{"formula": "GaP (F-43m, zincblende, isoelectronic trap, for N)", "source": "experimental", "defect level below the conduction band [eV]": 0.008}
{"formula": "ZnO (ceramic, electron trap L2 in doped varistor ceramic, for Zn interstitial)", "source": "experimental", "defect level below the conduction band [eV]": 0.25}
{"formula": "ZnO (acceptor, approximate, for Ag)", "source": "experimental", "defect level below the conduction band [eV]": 0.23}
{"formula": "GaAs (donor, interstitial, for Cu)", "source": "experimental", "defect level below the conduction band [eV]": 0.07}
{"formula": "Si (for Te)", "source": "experimental", "defect level below the conduction band [eV]": 0.2}
{"formula": "C (diamond, donor, isolated N, approximate, for N)", "source": "experimental", "defect level below the conduction band [eV]": 1.7}
{"formula": "Si (donor, for Cu, 300 K)", "source": "experimental", "defect level below the conduction band [eV]": 0.88}
{"formula": "C (diamond, deep donor, for aggregated nitrogen)", "source": "experimental", "defect level below the conduction band [eV]": 4}
{"formula": "SiC (4H, acceptor, for Cr)", "source": "experimental", "defect level below the conduction band [eV]": 0.18}
{"formula": "Si (level E146, slow-diffusing, for Hf)", "source": "experimental", "defect level below the conduction band [eV]": 0.27}
{"formula": "Ge (second acceptor level (2-/-) of E centre, enthalpy of ionisation, corrected for capture barrier, for As-vacancy pair)", "source": "experimental", "defect level below the conduction band [eV]": 0.245}
{"formula": "GaAs (deep acceptor, Ga site, for Cr)", "source": "experimental", "defect level below the conduction band [eV]": 0.76}
{"formula": "Si (nitrogen-related level, as-grown n-type float-zone, for N)", "source": "experimental", "defect level below the conduction band [eV]": 0.2}
{"formula": "SiC (4H, acceptor, for V)", "source": "experimental", "defect level below the conduction band [eV]": 0.8}
{"formula": "C (diamond, donor, substitutional N relaxed along one C neighbour, for N)", "source": "experimental", "defect level below the conduction band [eV]": 1.7}
{"formula": "GaAs (donor, substitutional, for Ti)", "source": "experimental", "defect level below the conduction band [eV]": 1}
{"formula": "Si (acceptor, for V-Au pair)", "source": "experimental", "defect level below the conduction band [eV]": 0.2}
{"formula": "GaAs (F-43m, zincblende, shallow donor, for Si)", "source": "experimental", "defect level below the conduction band [eV]": 0.006}
{"formula": "SiC (P63mc, 4H, donor, carbon site, deeper of two N levels, for N)", "source": "experimental", "defect level below the conduction band [eV]": 0.1}
{"formula": "CdF2 (Fm-3m, fluorite, donor, Sm on Cd site, crystal heated in Cd vapor, for Sm)", "source": "experimental", "defect level below the conduction band [eV]": 0.085}
{"formula": "GaAs (film, deep electron trap, thermal activation energy, undoped n-type MOCVD layer, for EL2 defect)", "source": "experimental", "defect level below the conduction band [eV]": 0.8}
{"formula": "LiNbO3 (Fe3+ level, inferred from 3.1 eV valence band to Fe3+ absorption, for Fe)", "source": "experimental", "defect level below the conduction band [eV]": 0.6}
{"formula": "AlAs (donor, approximate, for Si)", "source": "experimental", "defect level below the conduction band [eV]": 0.07}
{"formula": "ZnO (acceptor, for Ag)", "source": "experimental", "defect level below the conduction band [eV]": 0.23}